Experimental results

| composition | density [g/cm³], measured |
|---|---|
| Al0.55Dy3(Si0.34Al0.66)S7 (hexagonal) | 5.168 |